compound	density (lab-measured) [g/cm³]
KCr(SO4)2(H2O)12 (85 K)	1.8335
Na3AlF6 (cryolite)	2.948
Y (P63/mmc, hcp, 298 K)	4.472
LiNiO2	4.78
SiO2 (high tridymite (hexagonal), phase stable at 870-1470 C)	2.228
DyAs0.15V0.85O4 (I41/amd, zircon)	5.79
NiF2 (tetragonal)	4.72
Pt3Si (Pnma, β, CFe3 type)	17.19
Ag2CO3 (298 K)	6.08
K2Ag2SnTe4 (tetragonal, calculated from X-ray cell)	5.417
Pt (technically pure)	21.4
V3B2	5.787
CoCO3 (given as relative density)	4.13
Li2S (cubic, 298 K)	1.64
TmFeO3 (Pnma, X-ray density)	8.155
Pb5(SiO4)(VO4)2 (293 K)	7.02
MnNb2O6 (Pbcn, columbite)	5.28
CsHg(SCN)3 (monoclinic, calculated from X-ray cell)	3.42
Zn2(OH)AsO4(H2O) (P21/c, legrandite)	3.98
Bi0.83Sb1.17Ta0.01O4 (C2/c, kyawthuite, natural crystal, empirical composition)	8.256
BaTe (298 K)	5.13
Y2O3 (Ia-3, bixbyite)	5.04
Fe0.65Ni0.35 (Invar, Fe-36 wt% Ni)	8.2
CdSb (Pbca)	6.72
FeSiBe3 (Φ, phase has wide composition range)	3.8
YN	5.89
SiO2 (low-temperature cristobalite)	2.318
Mg5(SiO4)2F2 (chondrodite)	3.21
Ba7Sn5S15 (hexagonal)	4.411
Al2O3 (ceramic, bulk density, no porosity, 99.9 wt% pure, 298 K)	3.96
Cu6PbO8 (Fm-3m, murdochite, calculated from unit cell)	6.1
TiSi2 (orthorhombic, 293 K)	4.02